Fe (γ, fcc) by measurement -> unit cell a = 3.63 Å
Bi4V2O11 (I4/mmm, γ, high-temperature phase, normally stable above 550 C; slightly oxygen-deficient) by measurement -> unit cell a = 4.004 Å, c = 15.488 Å
K0.5Bi0.5TiO3 (ceramic, tetragonal, 298 K) by measurement -> unit cell c = 4.002 Å
CaC2 (CaC2 IV, cubic, 750 K) by measurement -> unit cell a = 5.88 Å
NaHSeO3 (B2/b setting, c unique, gamma 105.1 deg) by measurement -> unit cell a = 21.98 Å, b = 10.28 Å, c = 5.79 Å
SnI4 (cubic) by measurement -> unit cell a = 12.225 Å
P2O5 (orthorhombic) by measurement -> unit cell a = 9.193 Å, b = 4.89 Å, c = 7.162 Å
ErCrO3 (orthorhombic) by measurement -> unit cell a = 5.223 Å, b = 5.516 Å, c = 7.519 Å
Sr1.9Eu0.1Si5N8 (powder, orthorhombic) by measurement -> unit cell a = 5.707 Å, b = 6.814 Å, c = 9.327 Å
Cr7C3 (hexagonal) by measurement -> unit cell a = 14.01 Å, c = 4.525 Å
Na5Mn3F14 (orthorhombic, 298 K) by measurement -> unit cell a = 12.445 Å, b = 7.482 Å, c = 12.021 Å
LaNiO3 (pseudocubic cell, 293 K) by measurement -> unit cell a = 3.84 Å
Mg2Pb (antifluorite) by measurement -> unit cell a = 6.85 Å
CaF2 (cubic) by measurement -> unit cell a = 5.462 Å
TaN (Fm-3m, cubic) by measurement -> unit cell a = 4.33 Å
Bi2Fe2Al2O9 by measurement -> unit cell a = 7.861 Å, b = 8.275 Å, c = 5.854 Å